Measured properties

[measured] Rb2KPdF6 (I4/mmm, tetragonal, 298 K): density = 4.06 g/cm³
[measured] Mg (P63/mmc, calculated from unit cell): density = 1.74 g/cm³
[measured] CuSiF6(H2O)4 (monoclinic): density = 2.535 g/cm³
[measured] Tb3Fe5O12 (Ia-3d, garnet): density = 6.53 g/cm³